Values from experiment

Experiments find that Fe (273 K) has a heat capacity of 24.4 J/(mol K).